Experimental results

- K4(UO2)6(SO4)3(OH)10(H2O)4 (at 589 nm, zippeite, orthorhombic): refractive index (lab-measured) 1.7
- Na0.8Ca0.2Al1.2Si2.8O8 (at 589 nm, plagioclase (oligoclase), greatest principal value): refractive index (lab-measured) 1.5
- Pt(NH3)2(SCN)2 (isomer with NH3 trans to SCN, middle principal value): refractive index (lab-measured) 1.8
- RbI (at 300 nm): refractive index (lab-measured) 1.8